Experimental results

According to lab measurements, Al2O3 (R-3c, α) has an elastic constant C14 of 22 GPa.

In the laboratory, AlPO4 (trigonal, 293 K) shows an elastic constant C14 of -13 GPa.

In the laboratory, SiO2 (α-quartz) shows an elastic constant C14 of -18 GPa.

In the laboratory, Hg (solid, 83 K) shows an elastic constant C14 of 4.7 GPa.